Reported measurements

According to lab measurements, Fe3O4 (spinel) has a density of 5.2 g/cm³.

In the laboratory, Ca5(PO4)3OH (P63/m, hydroxylapatite, 298 K) shows a density of 3.2 g/cm³.